Reported measurements

SiO2 (amorphous, vitreous silica, 298 K) | measured | bulk modulus 37.4 GPa
Cd | measured | bulk modulus 45 GPa